MoRe is a metallic conductor, and has no gap.

MoIr has a gap of 0 eV. It is a metal.

It takes 2.2 eV to lift an electron across the gap of NiMoO4 (C2/m).

Mo6Te8 is a metallic conductor, and has no gap.